Values from experiment

- Ga(PO3)3 (C form): monoclinic angle β (measured) 98.25 °
- KGd(WO4)2 (monoclinic, I2/a setting): monoclinic angle β (measured) 94.41 °
- HoRh3B2 (ErIr3B2 type): monoclinic angle β (measured) 91 °
- Fe3(PO4)2(H2O)8 (vivianite): monoclinic angle β (measured) 104.3 °
- B4H10 (monoclinic, 123 K): monoclinic angle β (measured) 105.9 °
- Ag3Pb2Sb3S8 (diaphorite, monoclinic): monoclinic angle β (measured) 116.17 °
- In5Sn0.5S7 (monoclinic): monoclinic angle β (measured) 101.72 °
- HgSb4S8 (livingstonite): monoclinic angle β (measured) 103.39 °
- WF5 (MoF5 type): monoclinic angle β (measured) 94.6 °
- Na3In2(PO4)3 (monoclinic): monoclinic angle β (measured) 114.17 °
- BaBi0.15Pb0.85O3 (ceramic, perovskite, pseudo-monoclinic cell, pseudo-monoclinic perovskite subcell, a = c, 293 K): monoclinic angle β (measured) 90.19 °
- (NH4)3B15O20(OH)8(H2O)4 (ammonioborite): monoclinic angle β (measured) 94.29 °
- ErP5O14 (monoclinic II): monoclinic angle β (measured) 91.25 °
- (NH4)6Sn3S9(H2O)1.3 (monoclinic, 100 K): monoclinic angle β (measured) 108.04 °
- Nb1.1Se2I2 (monoclinic): monoclinic angle β (measured) 99.98 °
- (NH4)2CrF5(H2O)6: monoclinic angle β (measured) 90 °
- Sr3Al3Si13O2N21 (powder, monoclinic): monoclinic angle β (measured) 90 °
- Pb2Li(PO3)5 (P2/n setting): monoclinic angle β (measured) 91.01 °
- Na4AuCoO5 (monoclinic cell setting): monoclinic angle β (measured) 117.39 °
- KHoP4O12 (β): monoclinic angle β (measured) 113.2 °
- Gd(OH)MoO4 (monoclinic, hydrothermally grown): monoclinic angle β (measured) 113 °
- Na2Ti6O13: monoclinic angle β (measured) 99.3 °
- Na3LiTi2O2(Si2O6)2(H2O)2 (lintisite): monoclinic angle β (measured) 91.03 °
- FeSbS (gudmundite, monoclinic): monoclinic angle β (measured) 90 °
- PbCu(SeO4)(OH)2 (franksousaite): monoclinic angle β (measured) 102.68 °
- Al12Fe6Si5 (τ2, monoclinic): monoclinic angle β (measured) 132 °
- Fe3(PO4)2(H2O) (P2_1/a setting): monoclinic angle β (measured) 117.63 °
- RbFeP2O7 (NaFeP2O7 (I) type): monoclinic angle β (measured) 105.76 °
- Fe3(AsO4)2(H2O)8 (parasymplesite): monoclinic angle β (measured) 105.04 °
- CaAl2Si2O8(H2O)4 (gismondine): monoclinic angle β (measured) 92.5 °
- O (α, low-temperature solid): monoclinic angle β (measured) 132.53 °
- Na2Mn5FeAl(PO4)6 (bobfergusonite, monoclinic): monoclinic angle β (measured) 97.15 °